formula, source, density [g/cm³]
"TaSe2 (P-3m1, 1T)", measured, 8.6
Sr (given as specific gravity), measured, 2.5